compound, source, unit cell
"SmN (powder, in multiphase product, ammonia at 500 C)", measured, a = 5.042 Å
"PbNb2O6 (orthorhombic ferroelectric, 298 K)", measured, "a = 17.51 Å, b = 17.81 Å"
"NaMnSi2O6 (namansilite (pyroxene), synthetic)", measured, "a = 9.513 Å, b = 8.615 Å, c = 5.356 Å"
"MnAu3 (face-centred tetragonal substructure, substructure cell of a complicated superstructure)", measured, "a = 4.108 Å, c = 3.994 Å"
U2O5 (hexagonal), measured, "a = 3.996 Å, c = 4.117 Å"
"Sr (Fm-3m, fcc, 298 K)", measured, a = 6.06 Å
"U (γ, bcc, 1078 K)", measured, a = 3.524 Å
"C18.6MoCl5 (stage 2 graphite intercalation compound, c-axis identity period (layer repeat))", measured, c = 12.54 Å
MoS2Eu0.78(NH3)1.7, measured, a = 3.2 Å
TiO2 (tetragonal), measured, "a = 4.603 Å, c = 2.965 Å"
"CePdSi3 (I4mm, BaNiSn3 type)", measured, "a = 4.33 Å, c = 9.631 Å"
"CdGa2O4 (Fd-3m, spinel)", measured, a = 8.57 Å
Cu20Sn6 (hexagonal), measured, "a = 7.33 Å, c = 7.87 Å"
"Li (Im-3m, bcc, 293 K)", measured, a = 3.509 Å
LuCrO3 (orthorhombic), measured, "a = 5.176 Å, b = 5.497 Å, c = 7.475 Å"
Tl3Co(NO2)6 (J2_1 or related), measured, a = 10.74 Å
Ba4SiAs4 (P-43n), measured, a = 13.307 Å
CuFe2(OH)2(PO4)2 (hentschelite), measured, "a = 6.984 Å, b = 7.786 Å, c = 7.266 Å"
"Bi1.6Pb0.4Sr2Ca2Cu3O10 (ceramic, (Bi,Pb)-2223, tetragonal, oxygen-deficient, O10-delta, 298 K)", measured, "a = 5.394 Å, c = 37.14 Å"
"Ca2ZnSi2O7 (P-421m, hardystonite)", measured, "a = 7.827 Å, c = 5.014 Å"
"AgI (Im-3m, α)", measured, a = 5.106 Å
NH4OsO3N (orthorhombic), measured, "a = 5.551 Å, b = 8.572 Å, c = 13.567 Å"
"Pu (δ′, face-centred tetragonal cell, 738 K)", measured, a = 4.701 Å
"PrOs4P12 (Im-3, skutterudite)", measured, a = 8.081 Å